Values from experiment

- PtS (cooperite, 298.15 K): standard entropy (measured) 13.16 cal/(mol K)